composition, source, Debye temperature [K]
"Ir (fitted from about one third of Debye temperature up to it, resistivity)", measured, 305
"CdGeAs2 (I-42d, chalcopyrite, elastic, 4.2 K)", measured, 257
"Zn (calorimetric, 0 K)", measured, 305
TiN, measured, 867
"Fe (from room-temperature elastic data, elastic)", measured, 461
"Nb0.062Mo0.251Re0.202Ru0.374Rh0.110 (P63/mmc, hcp, calorimetric)", measured, 393
"Y (from heat capacity near T = half theta, calorimetric)", measured, 230
"Th (low-temperature limit, calorimetric)", measured, 163
NbN, measured, 309
SiC (300 K), measured, 1150
CuInTe2 (T to 0 K limit), measured, 195.1
Al2O3 (300 K), measured, 873
K (mostly from low-temperature calorimetry), measured, 91
"Te (for T near half the Debye temperature, calorimetric)", measured, 130
"Ce0.1Co4Sb12 (filled skutterudite, nominal filling, 4.7% void occupancy found, calorimetric)", measured, 283
"Al (from specific heat at higher temperatures, calorimetric)", measured, 398
NH4Cl (solid), measured, 266
"NaCl (elastic, 10 K)", measured, 320
"BaGe5 (clathrate-related, calorimetric)", measured, 233
"Hf (P63/mmc, α, c.p.h., 298 K)", measured, 213
"Ti0.630Nb0.370 (Im-3m, bcc, beta-annealed and quenched, calorimetric)", measured, 226
"ZnS (zinc blende, from elastic constants, elastic)", measured, 329
"Cu0.8023Zn0.1977 (α, effective value from Debye-model fit to C_V over the measured temperature range, calorimetric)", measured, 302
"Be (from heat capacity at T near half the Debye temperature, calorimetric)", measured, 940